[measured] Si (sublimation enthalpy at 298 K, 298 K): cohesive energy = 105 kcal/mol
[measured] Na (heat of sublimation at 25 C, 298 K): cohesive energy = 25.95 kcal/mol
[measured] Po (heat of atomization at 298 K, 298 K): cohesive energy = 34.5 kcal/mol
[measured] K: cohesive energy = 19.8 kcal/mol
[measured] Y (sublimation enthalpy at 0 K, 0 K): cohesive energy = 99 kcal/mol
[measured] Cs (sublimation energy of the metal): cohesive energy = 18.8 kcal/mol
[measured] Nb (enthalpy of atomization at 298.15 K, 298 K): cohesive energy = 173 kcal/mol
[measured] Tl (enthalpy of atomisation at 298 K, 298.15 K): cohesive energy = 43.25 kcal/mol
[measured] Pt (heat of sublimation to atoms at 25 C, 298 K): cohesive energy = 134.9 kcal/mol
[measured] Rb (sublimation enthalpy at 298 K, 298 K): cohesive energy = 20 kcal/mol
[measured] As (standard enthalpy of atomisation): cohesive energy = 72.9 kcal/mol
[measured] Cr: cohesive energy = 94 kcal/mol